Ni (most intense loss band, displaced and broadened by interband transitions) | measured | bulk plasmon energy 23 eV
Ba (film, peak of optically derived loss function Im(1/epsilon)) | measured | bulk plasmon energy 7 eV
Mg (characteristic loss seen in multiples) | measured | bulk plasmon energy 10.7 eV
Al2O3 (film, oxide layer on Al) | measured | bulk plasmon energy 24.4 eV
Be | measured | bulk plasmon energy 18.9 eV
Al (approximate, from zero of real dielectric function, 298 K) | measured | bulk plasmon energy 15 eV
InN | measured | bulk plasmon energy 16 eV
Bi (averaged over plasmon momenta, slightly above long-wavelength limit) | measured | bulk plasmon energy 15 eV
Ga (crystalline) | measured | bulk plasmon energy 13.75 eV
Be | measured | bulk plasmon energy 19.9 eV
Na (energy where real permittivity is zero) | measured | bulk plasmon energy 5.4 eV
InSb (crystalline) | measured | bulk plasmon energy 13 eV
Ti0.86Mo0.14 (Im-3m, β (bcc)) | measured | bulk plasmon energy 18 eV
SnS (bulk, experimental plasma frequency) | measured | bulk plasmon energy 16.22 eV
Ag (film, second, free-electron-like resonance) | measured | bulk plasmon energy 6.5 eV
Na | measured | bulk plasmon energy 5.72 eV
Ag (film, from p-polarized light transmission minimum, not energy loss, 293 K) | measured | bulk plasmon energy 3.78 eV
MgO (valence-band plasmon, assignment tentative) | measured | bulk plasmon energy 22.2 eV
MgO | measured | bulk plasmon energy 22 eV
Cd3As2 (tetragonal, approximate; peak of optical loss function) | measured | bulk plasmon energy 9.5 eV
Ga | measured | bulk plasmon energy 13.8 eV
Rh (Fm-3m, fcc, low-energy volume plasmon, another lies higher) | measured | bulk plasmon energy 8.7 eV
C60 (film, fullerite, pi and sigma electron plasmon) | measured | bulk plasmon energy 25.5 eV
Si (crystalline) | measured | bulk plasmon energy 16.45 eV
Al (most intense loss band) | measured | bulk plasmon energy 15 eV